The bandgap is 2.36 eV for K2Sn2S5 and 1.98 eV for BaHgSnSe4.